Values from experiment

| composition | static permittivity, measured |
|---|---|
| Ba4La3.5467Sm4.6667Bi1.12Ti18O54 (ceramic, microwave frequency) | 111 |
| Ba4.032Sr0.168Sm9.2Ti18O54 (ceramic, microwave frequency) | 81 |
| Ba3Zr0.1275Zn0.885Ni0.0725Ta1.915O9 (ceramic, at microwave frequencies) | 30 |
| Sr0.75Ba0.25Nb2O6 (approximate, along a) | 500 |